Laboratory data

composition, source, resistivity [μΩ cm]
"CaCrO3 (perovskite, 300 K)", lab-measured, 700